Reported measurements

## SiO (film, within transparency range)
Measured results
refractive index: 1.9

## Ta2O5 (film, for wavelengths 1000-2000 nm)
Measured results
refractive index: 2.09

## BaBr2(H2O)2 (C2/c, at 589 nm, monoclinic, middle principal value)
Measured results
refractive index: 1.7266

## CaF2 (at 6250 nm)
Measured results
refractive index: 1.38